Values from experiment

Fe3Ge (Pm-3m, L1_2) | experimental | Curie temperature 760 K
Fe (99.9% Fe) | experimental | Curie temperature 1043 K
La0.7Ca0.15Sr0.15MnO3 (R-3c, ceramic, at 0.05 T) | experimental | Curie temperature 336.5 K
Co2SnO4 (inverse spinel, ferrimagnetic Néel temperature, from susceptibility peak) | experimental | Curie temperature 39 K
Mn0.9Ni0.9Ge (P63/mmc, Ni2In type) | experimental | Curie temperature 273 K
Fe80P13C7 (amorphous) | experimental | Curie temperature 588 K
Dy0.55Er0.45Al2 (Fd-3m, cubic Laves (MgCu2 type)) | experimental | Curie temperature 39.3 K
Ca2FeMoO6 (perovskite) | experimental | Curie temperature 365 K
MnCr2S4 (Fd-3m, spinel) | experimental | Curie temperature 67 K
Li0.47Ni0.06Fe2.47O4 (polycrystal) | experimental | Curie temperature 848 K
La0.7Ba0.15Sr0.15Mn0.9Ga0.1O3 | experimental | Curie temperature 301 K
KVCr(CN)6 | experimental | Curie temperature 376 K
Li0.03Mn0.97Se (Fm-3m, NaCl type, antiferromagnetic at lower temperature) | experimental | Curie temperature 108 K
UFe10Si2 (I4/mmm, ThMn12 type, approximate) | experimental | Curie temperature 620 K
Sm2Fe17N3 (R-3m, rhombohedral, Th2Zn17 type) | experimental | Curie temperature 749 K
Cu(NH4)2Br4(H2O)2 | experimental | Curie temperature 1.828 K
Mn5Ge2 (low-temperature phase of undetermined structure, annealed at about 770 K) | experimental | Curie temperature 710 K
Fe12Mn4Er2Al (P63/mmc, Th2Ni17 type, approximate) | experimental | Curie temperature 230 K
MgRh1.25Fe0.75O4 (Fd-3m, polycrystal, spinel) | experimental | Curie temperature 165 K
Y3Co13B2 | experimental | Curie temperature 636 K
Y0.8Sm0.2Fe2 | experimental | Curie temperature 541 K
La0.65Ca0.35MnO3 (Pnma, polycrystal, orthorhombic perovskite) | experimental | Curie temperature 248 K
Mn3O4 | experimental | Curie temperature 42.5 K
Tb6Mn23 | experimental | Curie temperature 455 K
La0.78Dy0.02Ca0.2MnO3 | experimental | Curie temperature 201 K
HoCo4B (P6/mmm, CeCo4B type) | experimental | Curie temperature 396 K
Zr0.9Hf0.1Zn2 | experimental | Curie temperature 10.2 K
HoRh4B4 (P42/nmc, CeCo4B4 type) | experimental | Curie temperature 6.7 K
La0.5Ca0.45K0.05MnO3 | experimental | Curie temperature 295.2 K
Gd | experimental | Curie temperature 292.5 K
Pr2Fe23B3 (I-43d) | experimental | Curie temperature 644 K
PrFe12B6 (sample not single phase) | experimental | Curie temperature 200 K